Task: give the experimental result for Ar (solid, 4.2 K).
Answer: valence band width 1.7 eV